Measured properties

- Cu2CoGeSe4 (orthorhombic): unit cell (experimental) c = 5.495 Å
- LaB4 (P4/mbm, UB4 type, 293 K): unit cell (experimental) a = 7.325 Å, c = 4.181 Å
- NaCa2Mg4Al3Si6O22(OH)2 (pargasite): unit cell (experimental) a = 9.91 Å, b = 17.99 Å, c = 5.26 Å
- PbVTeO5F (orthorhombic): unit cell (experimental) a = 9.898 Å, b = 8.069 Å, c = 13.07 Å
- IrBiS (pyrite type, ordered, 298 K): unit cell (experimental) a = 6.143 Å
- Cr3Se4 (monoclinic): unit cell (experimental) a = 6.299 Å, b = 3.607 Å, c = 11.731 Å
- TiCo2 (Fd-3m, MgCu2 type (C15)): unit cell (experimental) a = 6.69 Å
- NiMnSb (film, tetragonally distorted epitaxial sputtered film on GaAs): unit cell (experimental) a = 5.937 Å, c = 5.921 Å
- NbBr5 (orthorhombic): unit cell (experimental) b = 12.98 Å
- NdOs4As12 (Im-3, filled skutterudite): unit cell (experimental) a = 8.529 Å
- Pb5(AsO4)3I (P63/m, powder, apatite, hexagonal (white)): unit cell (experimental) a = 10.37 Å, c = 7.54 Å
- KH2PO4 (tetragonal, 273 K): unit cell (experimental) a = 7.453 Å, c = 6.959 Å